Table 9. Forbidden gap of some solids
Material	$E_g$ (eV)
LaFe₂As₂	0
SrAuSi₃	0